Experimental results

- RbTiOPO4 (orthorhombic, r42, unclamped): Pockels coefficient (lab-measured) 14.9 pm/V
- ZnS (at 633 nm, zincblende, r41, clamped): Pockels coefficient (lab-measured) 1.6 pm/V
- CsTiOAsO4 (at 633 nm, r23): Pockels coefficient (lab-measured) 18.5 pm/V
- LiNbO3 (at 633 nm, trigonal 3m, r51, unclamped (low frequency)): Pockels coefficient (lab-measured) 32 pm/V
- LiTaO3 (at 633 nm, r22): Pockels coefficient (lab-measured) -0.2 pm/V
- HgS (cinnabar, r41): Pockels coefficient (lab-measured) 1.5 pm/V
- LiNbO3 (at 633 nm, r222 (r22), clamped, absolute value, congruent, 298 K): Pockels coefficient (lab-measured) 3.9 pm/V
- LiNbO3 (at 633 nm, r33, high frequency, clamped): Pockels coefficient (lab-measured) 30.8 pm/V
- BaB2O4 (at 514.5 nm, β, r22, clamped, 296 K): Pockels coefficient (lab-measured) 2.1 pm/V
- CdTe (r14): Pockels coefficient (lab-measured) -5.6 pm/V
- KTiOAsO4 (at 632.8 nm, r13, unclamped, low frequency, 298 K): Pockels coefficient (lab-measured) 11.5 pm/V
- AgGaSe2 (at 1150 nm, r41, unclamped): Pockels coefficient (lab-measured) 4.5 pm/V